Measured properties

compound, source, bulk modulus [GPa]
"ZnTe (F-43m, cubic ZnS type, mean cation polyhedral modulus, equals crystal's by symmetry)", measured, 51
"Si (Fd-3m, diamond)", measured, 98
"GeO2 (P42/mnm, rutile type, K' fixed at 4)", measured, 265
Mg57Cu34Nd9 (amorphous), measured, 51
"NiF2 (isothermal, 298 K)", measured, 120
"Na2CsC60 (powder, monoclinic polymer, Murnaghan fit, high-pressure phase extrapolated to zero pressure, 298 K)", measured, 28
"Ge30Se70 (amorphous, 293 K)", measured, 13
"TiO2 (P42/mnm, rutile, adiabatic)", measured, 217
Cu (99.90% pure), measured, 139
"Zn3V2O8 (kagome staircase, orthorhombic)", measured, 120
"Ni2SiO4 (Fd-3m, spinel (γ), isothermal, K0' set to 4.0, 298 K)", measured, 214
"ErH3 (fcc metal sublattice, high-pressure phase, extrapolated to zero pressure, pressure derivative fixed at 4)", measured, 81